The bandgap is 0 eV for Ca3Ir4Ge13 and 2.0 eV for CaNbO2N.